Reported measurements

YBa2Cu3O7 (ceramic, orthorhombic, oxygen-deficient, O7-y, 298 K) | experimental | unit cell a = 3.825 Å, b = 3.882 Å, c = 11.659 Å